Values from experiment

## BaNi0.05W0.05Ti0.9O3 (film, 290 nm thick film)
Measured results
breakdown field: 3 MV/cm

## Al2O3 (ceramic, 99.99 wt% pure)
Measured results
breakdown field: 0.905 MV/cm

## AlN (P63mc, wurtzite)
Measured results
breakdown field: 5 MV/cm

## La2O3 (film, reactively sputtered, 100-200 nm thick)
Measured results
breakdown field: 1.87 MV/cm